{"formula": "Cd3As2 (tetragonal)", "source": "experimental", "unit cell": "a = 8.95 Å, c = 12.65 Å"}
{"formula": "Ba6Dy2Al4O15 (monoclinic)", "source": "experimental", "unit cell": "a = 18.39 Å, b = 5.94 Å, c = 7.92 Å"}